Q: What zone-centre TO phonon has been measured for ZnS (P63mc, wurtzite, E1)?
A: 273 cm⁻¹.

Q: What zone-centre TO phonon has been measured for Sn (Fd-3m, diamond, zone-centre optical mode, TO and LO degenerate)?
A: 202 cm⁻¹.

Q: What zone-centre TO phonon has been measured for GaN (cubic, 298 K)?
A: 552 cm⁻¹.

Task: give the experimental result for Si (film, MBE amorphous film after pulsed-laser annealing at 0.5 J/cm2).
Answer: zone-centre TO phonon 522 cm⁻¹